Values from experiment

## Ge (Fd-3m, diamond, 4 K)
Measured results
spin-orbit splitting of the valence band: 295 meV

## CdS (P63mc, wurtzite)
Measured results
spin-orbit splitting of the valence band: 67 meV

## CdS
Measured results
spin-orbit splitting of the valence band: 68 meV

## AgGaSe2 (77 K)
Measured results
spin-orbit splitting of the valence band: 310 meV

## GaInP2 (film, split-off to uppermost valence band, CuPt-B order parameter 0.33, 298 K)
Measured results
spin-orbit splitting of the valence band: 97 meV

## SiC (P63mc, 6H)
Measured results
spin-orbit splitting of the valence band: 7.2 meV

## CdTe (300 K)
Measured results
spin-orbit splitting of the valence band: 950 meV